{"formula": "TiB2 (approximate value)", "source": "experimental", "resistivity [μΩ cm]": 10}